## InP (cubic)
Experimental results
static permittivity: 12.9

## Ba2NaNb5O15 (orthorhombic, clamped, along a)
Experimental results
static permittivity: 222

## SrTiO3 (at 3.2 GHz, 300 K)
Experimental results
static permittivity: 300

## Hf0.5Zr0.5O2 (film, 10 nm film, 1 kHz, zero bias, oxygen-deficient (0.1 s ozone dose), mixed orthorhombic/tetragonal)
Experimental results
static permittivity: 61

## NiSO4(H2O)6 (at 1 kHz)
Experimental results
static permittivity: 6.2

## TiO2 (P42/mnm, rutile, at 5.5 GHz, along c, 299 K)
Experimental results
static permittivity: 163.2

## PbBr2 (radio-frequency, at wavelength 122.3 (unit not stated))
Experimental results
static permittivity: 42.94

## Ba8ZnTa6O24 (ceramic, at 8.9 GHz)
Experimental results
static permittivity: 30.5

## Ba2Ti9O20 (ceramic, microwave frequency, EDTA-gel powder, sintered 1275 C/3 h)
Experimental results
static permittivity: 38.3

## KTaO3 (Pm-3m, cubic perovskite, at 1 MHz)
Experimental results
static permittivity: 243

## BaTiO3 (ceramic, commercial poled ceramic, constant stress, along perpendicular to poling direction)
Experimental results
static permittivity: 1600

## BiCo0.45Ti0.45Fe0.1O3 (ceramic, at 1 MHz, ball-milled 30 h, grain size about 250 nm, 573 K)
Experimental results
static permittivity: 426.5

## BaTiO3 (tetragonal, constant stress, engineered neutral domains, domain size 15 um, along [111], 298 K)
Experimental results
static permittivity: 2853

## GdAlO3 (ceramic, at 10 GHz)
Experimental results
static permittivity: 18.4

## Al2O3 (ceramic, 99.9% alumina, at 1 kHz)
Experimental results
static permittivity: 9.9

## Mg(OH)2 (powder)
Experimental results
static permittivity: 7

## MgSO4(H2O)7 (epsomite)
Experimental results
static permittivity: 6.7

## Pb0.92La0.08(Zr0.6Ti0.4)0.98O3 (ceramic, microwave sintered at 1150 C, 1.2 um grains)
Experimental results
static permittivity: 2100

## BaLa2Ti4O12 (ceramic, tungsten bronze type, microwave frequency)
Experimental results
static permittivity: 109

## ZnSe (zincblende)
Experimental results
static permittivity: 9.1

## PbZn0.3033Nb0.6067Ti0.09O3 (tetragonal perovskite, constant stress (free), poled along [111], along [111], 403 K)
Experimental results
static permittivity: 8200

## PbMoO4 (along a, 297.5 K)
Experimental results
static permittivity: 34

## TiO2 (P42/mnm, rutile, natural mineral sample, in the basal plane)
Experimental results
static permittivity: 80

## Zr0.992Hf0.008TiO4 (ceramic, at 8.5 GHz)
Experimental results
static permittivity: 45.9

## SiO2 (amorphous, at 1 MHz, high-hydroxyl low-alkali silica, 573 K)
Experimental results
static permittivity: 3.96

## BaTiO3 (ceramic, 1 kHz, small field, 10 um grains, 95 vol% BaTiO3, 298 K)
Experimental results
static permittivity: 1700

## RbH2PO4 (small-signal, along c, 298 K)
Experimental results
static permittivity: 22

## SiO2 (amorphous, silica glass, at 1 MHz, 293 K)
Experimental results
static permittivity: 3.78

## AlN (ceramic, at 1 MHz, translucent commercial grade)
Experimental results
static permittivity: 8.9

## Ba4Nd5.33Eu4Ti18O54 (ceramic, at microwave frequency)
Experimental results
static permittivity: 78

## InSb (F-43m, zincblende)
Experimental results
static permittivity: 17

## Mg3B7O13Cl (boracite, at 500 Hz, along c)
Experimental results
static permittivity: 8.2